Laboratory data

When Cs (bcc, 77 K) is measured, the resistivity is 4.5 μΩ cm.
Researchers measured W (273.15 K) and found that its resistivity is 5 μΩ cm.
Researchers measured Zn (293 K) and found that its resistivity is 5.8 μΩ cm.
When Eu (polycrystal, bcc, 700 K) is measured, the resistivity is 159 μΩ cm.
Researchers measured Hf (printed as conductivity, 273 K) and found that its resistivity is 29 μΩ cm.
Researchers measured Ti (polycrystal, commercially pure, JIS grade 2, 298 K) and found that its resistivity is 48 μΩ cm.
When Fe (773 K) is measured, the resistivity is 54 μΩ cm.
Researchers measured Pt0.7472Ir0.2528 and found that its resistivity is 33 μΩ cm.
When Zn (polycrystal, 293 K) is measured, the resistivity is 6.2 μΩ cm.
When Cr (ideal, residual resistivity subtracted, 295 K) is measured, the resistivity is 13 μΩ cm.
Researchers measured Cu (bulk) and found that its resistivity is 1.7 μΩ cm.
Researchers measured TaC0.85 (298 K) and found that its resistivity is 128 μΩ cm.